Values from experiment

NiTiO3 (R-3, ilmenite) | experimental | Néel temperature 22 K
HoFeO3 (Fe sublattice ordering) | experimental | Néel temperature 647 K
CeNi2Sn2 | experimental | Néel temperature 1.8 K
Nd0.8Y0.2MnO3 (polycrystal) | experimental | Néel temperature 75 K
TbPd2Sn (Fm-3m, L2_1 (Heusler)) | experimental | Néel temperature 9 K
Mn0.97Li0.03Se | experimental | Néel temperature 90 K
TiFe2O4 (inverse spinel) | experimental | Néel temperature 140 K
Ca2EuRuO6 (double perovskite) | experimental | Néel temperature 18 K